Reported measurements

## Be (polycrystal, I-70A grade, slight BeO content)
Lab-measured results
Poisson's ratio: 0.08

## KCl (isotropic average from elastic constants, 500 K)
Lab-measured results
Poisson's ratio: 0.28

## Ti4AlN3 (P63/mmc)
Lab-measured results
Poisson's ratio: 0.22

## InSb (F-43m, sphalerite)
Lab-measured results
Poisson's ratio: 0.27